Experimental results

Ba2NaNb5O15 (clamped, eps11, along a) by measurement -> static permittivity 215
LiGaO2 (mm2, clamped, along a) by measurement -> static permittivity 7